composition	diffusion prefactor D0 (measured) [cm²/s]
Fe (Fm-3m, γ, fcc, for Fe)	0.22
Zr (polycrystal, α, for Mo, 873 to 1123 K)	6.22e-08
Co (Fm-3m, polycrystal, fcc, for Co, 1377 to 1679 K)	0.83
Pd0.77Ag0.23 (film, 8.5 um sputtered membrane, before air treatment, for H, 573 to 673 K)	0.0015
Si (unstrained, for Ge)	310
Ge (chemical diffusion, for He, 1068 to 1145 K)	0.0061
Si (interstitial diffuser, for O, 1573 K)	0.21
NaBr (for Na, 770 to 950 K)	0.67
Ag0.562Mg0.438 (Pm-3m, B2, for Ag, 823 to 973 K)	0.65
Mo0.4Nb0.6 (chemical interdiffusion, for Mo, 1673 to 2648 K)	3.8
InSb (with activation energy 2.3 eV, for Zn)	1600000
Li2Si3O7 (amorphous, glass, for Li, 543 to 713 K)	0.00277
Na2Si2O5 (amorphous, glass, self-diffusion, for Na, 373 to 673 K)	0.00246
Au0.65Ag0.13Cu0.221 (ternary partial chemical diffusion coefficient D_AuAu, Cu as dependent component, for Au, 773 to 1043 K)	0.408
Ni0.703Cr0.297 (for Ni, 1313 to 1548 K)	2.9
Ni (bulk diffusion, for C)	0.067124
Cu (Fm-3m, fcc, for Cu)	0.16
Ag0.5Au0.5 (for Au, 973 to 1273 K)	0.12
InSb (high Zn concentration, for Zn)	6.3e+08
TiC (for W, 2403 to 2573 K)	7.7
Mg (P63/mmc, hcp (A3), for Mg, in the basal plane, 733 to 900 K)	1.5
Ti (polycrystal, hcp, dilute limit, for H)	0.015
Ca0.15Zr0.85O1.85 (Fm-3m, fluorite-cubic, high-temperature regime, disordered structure, for O)	0.001
Si (enhanced effective diffusion, high P concentration, 50 wt% P2O5 spin-on source, for P, 1273 to 1473 K)	3.4e-06
U (Im-3m, γ (bcc), least-squares fit to several data sets, for U)	0.00112
Cr0.0093Fe0.9907 (polycrystal, α, paramagnetic, for Fe)	4.3
Ti (α, for Xe, 673 to 1073 K)	0.0015
Si (interstitial Li, for Li)	0.0025
Ni (for Ti)	0.8
Hf (Im-3m, β, for Hf, 2058 to 2431 K)	0.0048
ZrN (Fm-3m, polycrystal, rock-salt, chemical diffusion, for N, 1473 to 1773 K)	3.1
Ge (for P)	1.2